NiO | measured | melting point 1970 °C
MgO (Fm-3m, periclase) | measured | melting point 2850 °C
SrCl2 | measured | melting point 870 °C
KMnF3 | measured | melting point 1013 °C
CsBO2 (congruent) | measured | melting point 732 °C
AgSbTe2 | measured | melting point 556 °C
DySnSe2 (incongruent) | measured | melting point 855 °C
Al2O3 | measured | melting point 2081 °C